K2Sn2S8
Band gap: 2.16 eV

Ce2Sn5
Band gap: 0 eV